Values from experiment

| compound | refractive index, experimental |
|---|---|
| Ca2B5SiO9(OH)5 (polycrystal, at 589 nm, howlite, mean index, massive natural mineral) | 1.59 |
| Mg3F2SiO4 (at 589 nm, greatest principal value) | 1.59 |
| CuAl6(PO4)4(OH)8(H2O)5 (at 589 nm, turquoise, single value listed for anisotropic crystal) | 1.62 |
| GaAs (at 619.9 nm) | 3.88 |
| ZnS (film, at 10600 nm) | 2.16 |
| H3BO3 (P-1, at 589 nm, sassolite, middle principal value) | 1.456 |
| Na1.24Ca2.76Al5.07Si6.93O24.69Cl0.31 (at 600 nm, scapolite, natural mineral, in the basal plane) | 1.5828 |
| BeF2 (at 589 nm) | 1.328 |
| NaAlSiO4 (at 589 nm, carnegieite, triclinic, middle principal value) | 1.514 |
| Be3Al2Si6O18 (at 589 nm, beryl, aquamarine variety, along c) | 1.575 |
| Rb2Ni(SO4)2(H2O)6 (at 486 nm, middle principal value) | 1.5022 |
| As2Se3 (amorphous) | 2.83 |